Laboratory data

When Mg1.84Fe0.16SiO4 (olivine, 298 K) is measured, the elastic constant C13 is 79 GPa.
When La3Ga5SiO14 (P321, langasite) is measured, the elastic constant C13 is 98.87 GPa.
When (NH4)2BeF4 (260 K) is measured, the elastic constant C13 is 16.3 GPa.
When Mg2SiO4 (forsterite (olivine)) is measured, the elastic constant C13 is 68.4 GPa.
When Zr (P63/mmc, α, 73 K) is measured, the elastic constant C13 is 64.8 GPa.
When PbMoO4 is measured, the elastic constant C13 is 52 GPa.
Researchers measured Mg2SiO4 (forsterite) and found that its elastic constant C13 is 68.7 GPa.
When Mg2SiO4 (forsterite, 300 K) is measured, the elastic constant C13 is 68 GPa.
When Ru (hexagonal, 298 K) is measured, the elastic constant C13 is 168 GPa.
Researchers measured CdSe (P63mc, wurtzite) and found that its elastic constant C13 is 39.3 GPa.
Researchers measured Al2O3 (α (sapphire)) and found that its elastic constant C13 is 114 GPa.
Researchers measured In (I4/mmm, body-centered tetragonal, adiabatic, 298 K) and found that its elastic constant C13 is 41.5 GPa.